Measured properties

In the laboratory, GdCuSi (P6/mmm, AlB2 type) shows a saturation moment per atom of 2.3 μB. According to lab measurements, Sc2FeRu2Rh3B2 (at 2 T, 4 K) has a saturation moment per atom of 0.3 μB. In the laboratory, Gd(Fe0.67Al0.33)12 (I4/mmm, ThMn12 type, 300 K) shows a saturation moment per atom of 0.47 μB. In the laboratory, MnFe0.5Cr1.5O4 shows a saturation moment per atom of 0.11 μB. According to lab measurements, Pr2Fe3Co11B (powder, extrapolated to 1/H = 0, 295 K) has a saturation moment per atom of 1.5 μB. In the laboratory, La0.9Ba0.1Mn0.9Ti0.1O3 (printed per Mn atom, 4.2 K) shows a saturation moment per atom of 0.11 μB. In the laboratory, CaCu2.3Mn4.7O12 (Im-3, perovskite-related, cubic Im3, nominally CaCu3Mn4O12, composition from neutron refinement) shows a saturation moment per atom of 0.57 μB. In the laboratory, CoFe2O4 (inverse spinel) shows a saturation moment per atom of 0.47 μB. In the laboratory, Fe (approximate, given as parallel-spin electrons per atom) shows a saturation moment per atom of 2.2 μB. According to lab measurements, Lu2Co17 (P63/mmc, Th2Ni17 type, 4.2 K) has a saturation moment per atom of 1.4 μB. In the laboratory, HoFe10Si2 (I4/mmm, ThMn12 type, 4.2 K) shows a saturation moment per atom of 0.7 μB. In the laboratory, CuFe2O4 (tetragonal spinel, 0 K) shows a saturation moment per atom of 0.19 μB. In the laboratory, Fe0.681Mn0.070Al0.249 (disordered, disordered alloy) shows a saturation moment per atom of 1.2 μB. According to lab measurements, Dy (hexagonal, low temperature) has a saturation moment per atom of 10 μB. In the laboratory, MnP (Pnma, MnP type, ferromagnetic state; metamagnetic below 50 K) shows a saturation moment per atom of 0.65 μB. In the laboratory, Tb (α′, ferromagnetic moment near 0 K, easy axis, along b, 0 K) shows a saturation moment per atom of 9.3 μB.